Laboratory data

Measurements on Pt2FeCu (tulameenite, tetragonal) yield a unit cell of a = 3.89 Å, c = 3.58 Å. By experiment, one obtains for RbGd(SO4)2(H2O)4 (powder) a unit cell of a = 6.52 Å, b = 18.88 Å, c = 8.69 Å. Measurements on HfO2 (powder, monoclinic) yield a unit cell of a = 5.12 Å, b = 5.18 Å, c = 5.25 Å. By experiment, one obtains for Hf3Rh5 (Ge3Rh5 type, orthorhombic) a unit cell of a = 5.58 Å, b = 10.73 Å, c = 4.25 Å.